## KHSO4 (mercallite)
Measured results
density: 2.3 g/cm³

## Al2O3 (α)
Measured results
density: 3.9 g/cm³

## Pb5(AsO4)3Cl (P21/c, mimetite-M (clinomimetite), monoclinic, X-ray density calculated from cell)
Measured results
density: 7.4 g/cm³

## CaCO3 (R-3c, calcite, 398 K)
Measured results
density: 2.7 g/cm³

## Ca2H2Si2O7(H2O) (Fdd2, suolunite)
Measured results
density: 2.7 g/cm³

## CeAl2
Measured results
density: 4.9 g/cm³

## Ni3As2 (tetragonal, 273 K)
Measured results
density: 7.9 g/cm³

## Gd2Si2O7 (Pna21, orthorhombic, type E)
Measured results
density: 5.5 g/cm³

## CaF2
Measured results
density: 3.2 g/cm³

## Gd (hcp (α), 293 K)
Measured results
density: 7.9 g/cm³

## Mg6Si4O10(OH)8 (lizardite)
Measured results
density: 2.5 g/cm³

## CsBiSiS4 (monoclinic, from X-ray cell, 153 K)
Measured results
density: 4.2 g/cm³

## NH4POS(NH2)2 (P21)
Measured results
density: 1.5 g/cm³

## Ag3SbS3 (pyrargyrite, specific gravity, natural mineral, 298 K)
Measured results
density: 5.8 g/cm³

## Pb5Sb8S17 (C2/c, plagionite, calculated from X-ray cell)
Measured results
density: 5.5 g/cm³

## TlPbPS4 (orthorhombic)
Measured results
density: 5.4 g/cm³

## Co3(AsO4)2(H2O)8 (erythrite)
Measured results
density: 3.1 g/cm³

## KOH (α, 298 K)
Measured results
density: 2.1 g/cm³

## MoO2 (distorted rutile)
Measured results
density: 6.5 g/cm³

## B2O3 (amorphous, quenched glass)
Measured results
density: 1.8 g/cm³

## Fe (ferrite, bcc, ferrite constituent of steel)
Measured results
density: 7.9 g/cm³

## Mg3.5Al9Si1.5O20 (P21/c, sapphirine, calculated from X-ray cell)
Measured results
density: 3.5 g/cm³

## CsCdCeSe3 (orthorhombic, calculated from X-ray cell, 153 K)
Measured results
density: 5.2 g/cm³

## CsBr (300 K)
Measured results
density: 4.4 g/cm³

## Eu3Sb4S9 (Pnma)
Measured results
density: 5.2 g/cm³

## Cu2O (cubic, given as specific gravity)
Measured results
density: 6 g/cm³

## Sn (β (white tin, tetragonal), 293 K)
Measured results
density: 7.3 g/cm³

## YAlO3 (laser crystal, Nd-doped)
Measured results
density: 5.3 g/cm³

## EuOCl
Measured results
density: 6.4 g/cm³

## Al(H2PO4)3 (powder, 298 K)
Measured results
density: 2.2 g/cm³

## Fe2C
Measured results
density: 7.2 g/cm³

## K2Se (cubic)
Measured results
density: 2.3 g/cm³